Experimental results

composition & method & refractive index \\
\hline
LiAlSi2O6 (C2/c, at 589 nm, spodumene, natural crystal, greatest principal value) & experiment & 1.676 \\
Na2Mg2Si2O7 (at 589 nm, greatest principal value) & experiment & 1.654 \\
Ge (Fd-3m, at 2000 nm, diamond) & experiment & 4.125 \\
CaAl2Si2O8 (at 589 nm, anorthite, mean of principal indices) & experiment & 1.58 \\
Mg5(CO3)4(OH)2(H2O)5 (at 589 nm, dypingite, middle principal value) & experiment & 1.51 \\
Ca5(PO4)3F (P63/m, at 589 nm, fluorapatite, natural crystal, sodium light presumed, along c) & experiment & 1.631 \\
CsI (infrared window material) & experiment & 1.74 \\
C (amorphous, film, approximate, ion-beam deposited from 300 or 600 eV C+, 298 K) & experiment & 2.4 \\
Gd2(MoO4)3 (at 457.9 nm, orthorhombic, least principal value) & experiment & 1.8758 \\
LiF (at 656 nm, 293 K) & experiment & 1.3908 \\
HgS (long-wavelength limit, n infinity) & experiment & 2.512 \\
CaSO4 (at 589 nm, γ-anhydrite (soluble anhydrite, anhydrite III), hexagonal, varies with preparation, in the basal plane) & experiment & 1.5 \\
RbH2PO4 (at 589 nm, tetragonal, along c) & experiment & 1.4791 \\
SiO2 (amorphous, film, thermal oxide, atmospheric steam, 900-1000 C) & experiment & 1.445 \\
PbF2 (film, at 550 nm) & experiment & 1.75 \\
SiO2 (amorphous, at 600 nm, fused silica, from Sellmeier fit) & experiment & 1.458 \\
BaTiO3 (at 650 nm, along c) & experiment & 2.364 \\
CaCO3 (R-3c, at 760.8 nm, calcite (iceland spar), in the basal plane, 293 K) & experiment & 1.65 \\
Ca4B4(BO4)(SiO4)3(OH)3(H2O) (P21/c, at 589 nm, bakerite, middle principal value) & experiment & 1.635 \\
ThSiO4 (at 589 nm, least principal value) & experiment & 1.898 \\
KH2PO4 (I-42d, at 589 nm, tetragonal, along c) & experiment & 1.468 \\
GaSb (optical region) & experiment & 3.8 \\
Be3Al2Si6O18 (at 589 nm, beryl, in the basal plane) & experiment & 1.582 \\
Si (at 13.5 nm) & experiment & 0.999 \\